By experiment, one obtains for Cu (oxygen-free 99.9%, annealed) a density of 8.91 g/cm³.

By experiment, one obtains for GaSbO4 (powder, tetragonal, from lattice parameters) a density of 6.57 g/cm³.

Measurements on SiO2 (tridymite (monoclinic)) yield a density of 2.27 g/cm³.

By experiment, one obtains for Zn3V2TeO10 (calculated from X-ray cell) a density of 4.447 g/cm³.

By experiment, one obtains for Eu3Ga2As4 (monoclinic, calculated from X-ray cell, 200 K) a density of 6.327 g/cm³.

By experiment, one obtains for CaWO4 a density of 6.15 g/cm³.

Measurements on Sb2O4 (specific gravity) yield a density of 6.695 g/cm³.

By experiment, one obtains for Na2CrO4 (Cmcm, orthorhombic) a density of 2.71 g/cm³.

Measurements on Al2O3 (R-3c, corundum, specific gravity) yield a density of 4 g/cm³.

By experiment, one obtains for Se (alpha) a density of 4.39 g/cm³.

Measurements on Cu7Hg6 (kolymite, calculated from cell) yield a density of 13.1 g/cm³.

By experiment, one obtains for Al2SiO5 (Pnma, sillimanite, printed as specific gravity) a density of 3.24 g/cm³.